Ag by measurement -> longitudinal speed of sound 3.71 km/s
MgFeSiO4 (Pnma, polycrystal, olivine structure, bulk density 3.82 g/cm3) by measurement -> longitudinal speed of sound 7.66 km/s
BaTiO3 (piezoelectric transducer material) by measurement -> longitudinal speed of sound 5.3 km/s
Bi12GeO20 (along [110]) by measurement -> longitudinal speed of sound 3.42 km/s